- Na2ZnP2O7 (P42/n): unit cell (measured) a = 21.77 Å, c = 10.29 Å
- Mn0.965Ni0.035CoGe (P63/mmc, powder, Ni2In type, 298 K): unit cell (measured) a = 4.09 Å, c = 5.31 Å
- ThIr4B4 (P42/n, NdCo4B4 type): unit cell (measured) a = 7.67 Å, c = 3.97 Å
- Mo4P3: unit cell (measured) a = 12.43 Å, b = 3.16 Å, c = 20.44 Å
- K2SiF6 (Fm-3m, K2PtCl6 type): unit cell (measured) a = 8.17 Å
- PbSc0.5Nb0.5O3 (perovskite, pseudocubic, from cell volume per ABO3 formula unit, 298 K): unit cell (measured) a = 4.08 Å
- Ta0.441Mo0.559 (polycrystal, arc melted): unit cell (measured) a = 3.2 Å
- Ca8Na2(PO4)4(SO4)2F2 (P63/m, apatite): unit cell (measured) a = 9.52 Å, c = 6.9 Å
- KOsO3N (I41/a, scheelite): unit cell (measured) a = 5.65 Å, c = 13.03 Å
- Tl2LiBi(NO2)6: unit cell (measured) a = 10.64 Å
- CaAl2Si2O8(H2O)4 (gismondine): unit cell (measured) b = 10.59 Å
- PbGd2Se4 (I-43d, Th3P4 type): unit cell (measured) a = 8.86 Å
- Pd3In (I4/mmm, A6): unit cell (measured) a = 4.06 Å, c = 3.79 Å
- Si0.75Ge0.25 (Fd-3m, diamond, 298 K): unit cell (measured) a = 5.48 Å
- CsPbBr3 (perovskite, high-temperature form): unit cell (measured) a = 5.87 Å
- ZrEr2S5 (orthorhombic): unit cell (measured) a = 11.47 Å, b = 7.2 Å, c = 7.68 Å